Values from experiment

[experimental] I (enthalpy of formation of monatomic gas at 298 K, 298 K): cohesive energy = 1.1 eV per atom
[experimental] Kr (solid, heat of sublimation at 0 K, 0 K): cohesive energy = 0.12 eV per atom
[experimental] Au (298 K): cohesive energy = 3.8 eV per atom
[experimental] Rh (0 K): cohesive energy = 5.8 eV per atom
[experimental] KAlSi2O6 (leucite, atomization enthalpy at 298 K, 298 K): cohesive energy = 5.8 eV per atom
[experimental] Pb (heat of sublimation at 0 K, 0 K): cohesive energy = 2.2 eV per atom
[experimental] CdS: cohesive energy = 2.8 eV per atom
[experimental] TeO2: cohesive energy = 3.6 eV per atom
[experimental] Ar (solid, 0 K): cohesive energy = 0.08 eV per atom
[experimental] Ta (298 K): cohesive energy = 8.7 eV per atom
[experimental] Dy (hexagonal): cohesive energy = 3 eV per atom
[experimental] UO2 (heat of atomization of crystalline solid): cohesive energy = 7.3 eV per atom
[experimental] NbN (Fm-3m, NaCl type): cohesive energy = 7.4 eV per atom
[experimental] Sc2S3: cohesive energy = 5.7 eV per atom
[experimental] O (solid, atomization enthalpy at 0 K, 0 K): cohesive energy = 2.6 eV per atom
[experimental] Ag (fcc): cohesive energy = 3 eV per atom
[experimental] Ba (heat of atomization): cohesive energy = 1.9 eV per atom
[experimental] Cu (standard sublimation enthalpy): cohesive energy = 3.5 eV per atom
[experimental] Zr (0 K): cohesive energy = 6 eV per atom
[experimental] Ta2C (hexagonal, atomization energy from thermochemical data at 298 K, 298 K): cohesive energy = 8.6 eV per atom
[experimental] Rb (sublimation energy): cohesive energy = 0.84 eV per atom
[experimental] ZnO (heat of atomization, solid oxide): cohesive energy = 3.8 eV per atom
[experimental] As: cohesive energy = 3 eV per atom
[experimental] I (298 K): cohesive energy = 1.1 eV per atom
[experimental] Ca (Fm-3m, fcc): cohesive energy = 1.8 eV per atom
[experimental] Li (standard enthalpy of sublimation): cohesive energy = 1.6 eV per atom
[experimental] Mg (hcp): cohesive energy = 1.5 eV per atom
[experimental] Os (standard sublimation enthalpy): cohesive energy = 8.1 eV per atom
[experimental] Rb (bcc): cohesive energy = 0.85 eV per atom
[experimental] Pb (fcc): cohesive energy = 2 eV per atom
[experimental] Si (diamond, sublimation enthalpy at 298 K, 298 K): cohesive energy = 4.7 eV per atom
[experimental] V2O3: cohesive energy = 6.2 eV per atom